{"formula": "ZrO2 (ceramic)", "source": "experimental", "linear thermal expansion coefficient [10⁻⁶/K]": 9.4}
{"formula": "Si3N4 (particulate, typical value)", "source": "experimental", "linear thermal expansion coefficient [10⁻⁶/K]": 3}
{"formula": "TiO2 (along c, 293 K)", "source": "experimental", "linear thermal expansion coefficient [10⁻⁶/K]": 9.1}
{"formula": "Al2O3 (crucible material)", "source": "experimental", "linear thermal expansion coefficient [10⁻⁶/K]": 8}
{"formula": "Mg2SiO4 (298 to 1273 K)", "source": "experimental", "linear thermal expansion coefficient [10⁻⁶/K]": 11}
{"formula": "MoB2 (along a, 300 to 900 K)", "source": "experimental", "linear thermal expansion coefficient [10⁻⁶/K]": 7}
{"formula": "Si (398 K)", "source": "experimental", "linear thermal expansion coefficient [10⁻⁶/K]": 3.23}
{"formula": "Yb (fcc, 700 K)", "source": "experimental", "linear thermal expansion coefficient [10⁻⁶/K]": 30.7}